Beryllium sulphide (BeS) (Eg = 5.5 eV) is an insulator. Ta₃Be₂ has a bandgap of 0 eV. It is a metal. With a bandgap of approximately 10.6 eV, beryllium oxide is an insulator. Be₅Ir is a metallic conductor, and has no bandgap.